| composition | unit cell, measured |
|---|---|
| AgCrSe2 (R3m) | a = 3.691 Å, c = 21.22 Å |
| Pb9Sb10S23ClO0.5 (pillaite) | c = 21.828 Å |
| Cu2GeS3 (diamond-like) | a = 5.32 Å, c = 10.41 Å |
| Nd2O3 (P-3m1, hexagonal La2O3 type, 299 K) | a = 3.831 Å, c = 5.991 Å |